Values from experiment

In the laboratory, TiO2 (P42/mnm, rutile, in the basal plane, 298 to 673 K) shows a linear thermal expansion coefficient of 8 10⁻⁶/K.